Experimental results

formula	linear thermal expansion coefficient (measured) [10⁻⁶/K]
CdS (in the basal plane, 77 to 298 K)	4
Fe	11
GaAs (100 K)	1.9
Zn (in the basal plane, 190 K)	10
Mn3Cu0.4Ge0.6N (antiperovskite, isotropic, across magnetic transition, 250 to 290 K)	-65
Ta2N (approximate value, 294 to 1644 K)	4.7
Zn (hexagonal, along c, 150 K)	65
Al2TiO5 (ceramic, technical ceramic grade, not fully dense, 303 to 873 K)	1
Zr (P63/mmc, α (hcp), 273 to 373 K)	6.3
Sn	23
Y2O3 (293 K)	7.3
LaAlO3 (298 K)	9
HfO2 (monoclinic, along a, 301 to 1176 K)	7.5
ZrV2O7 (ceramic, 140 to 170 K)	6.3
Sc (P63/mmc, α, hcp, average over axes, 673 K)	11
GaAs (F-43m, zincblende)	6